- PbTe (Fm-3m, rocksalt): elastic constant C11 (measured) 107 GPa
- NaBr (Fm-3m, NaCl structure, adiabatic, 298 K): elastic constant C11 (measured) 40 GPa
- CsI (cubic, 298 K): elastic constant C11 (measured) 24 GPa
- Si (798 K): elastic constant C11 (measured) 159 GPa
- NiSO4(H2O)6 (tetragonal): elastic constant C11 (measured) 32 GPa
- Li (298 K): elastic constant C11 (measured) 14 GPa
- Pb (fcc, 298 K): elastic constant C11 (measured) 48 GPa
- Be (P63/mmc, hcp, adiabatic, 298 K): elastic constant C11 (measured) 289 GPa
- Ag3AsS3 (proustite): elastic constant C11 (measured) 57 GPa
- Xe (Fm-3m, fcc, adiabatic, low temperature): elastic constant C11 (measured) 5.4 GPa
- Cd (hexagonal, 298 K): elastic constant C11 (measured) 109 GPa
- U (α, 298 K): elastic constant C11 (measured) 215 GPa
- NH4H2AsO4 (KDP type): elastic constant C11 (measured) 62 GPa
- CaO (Fm-3m, rock salt, 298 K): elastic constant C11 (measured) 222 GPa
- GaSb (298 K): elastic constant C11 (measured) 88 GPa
- Fe0.704Cr0.202Ni0.094 (fcc): elastic constant C11 (measured) 205 GPa
- SiO2 (α-quartz): elastic constant C11 (measured) 87 GPa
- RbH2PO4 (I-42d, tetragonal, 283 K): elastic constant C11 (measured) 67 GPa
- UCd11: elastic constant C11 (measured) 101 GPa
- Fe (Fm-3m, γ (fcc), adiabatic, approximate, 1428 K): elastic constant C11 (measured) 154 GPa
- Fe2SiO4 (fayalite, 440 K): elastic constant C11 (measured) 263 GPa